Laboratory data

formula & method & density [kg/m³] \\
\hline
S (approximate, 293 K) & experiment & 2100 \\